Values from experiment

composition & method & breakdown field [MV/cm] \\
\hline
SiO2 (film, thermal oxide grown at 1100 C) & experiment & 10 \\
C (Fd-3m, diamond) & experiment & 6 \\
SiO2 (amorphous, film) & experiment & 1.5 \\
SiC (P63mc, 4H, from 1130 V diode breakdown) & experiment & 2.2 \\
SiO2 (amorphous, film, reactively sputtered film) & experiment & 1.5 \\
SiO2 (amorphous, film) & experiment & 3 \\
RbI (d.c., 298 K) & experiment & 0.49 \\
GaN (2H) & experiment & 3 \\
Al2O3 (ceramic, substrate ceramic) & experiment & 0.18 \\
PbZrO3 (polycrystal, dc, 0% porosity, 0.016 cm thick, 293 K) & experiment & 0.079 \\
Si3N4 (amorphous, approximate, 298 K) & experiment & 10 \\
MgF2 (film, evaporated film) & experiment & 1 \\